Values from experiment

Hg0.67Cd0.33Te (from intrinsic absorption spectra, optical absorption, 8 to 300 K) was studied experimentally, and its temperature slope of the gap equals 0.17 meV/K.
TiO2 (P42/mnm, rutile, high-temperature linear fit, equilibrium conductivity) was studied experimentally, and its temperature slope of the gap equals -0.66 meV/K.
As measured, As2Se3 (amorphous, optical gap, approximate, solid below glass transition) is found to have a temperature slope of the gap of -0.7 meV/K.
As measured, SnSe (orthorhombic, 300 K) is found to have a temperature slope of the gap of -0.43 meV/K.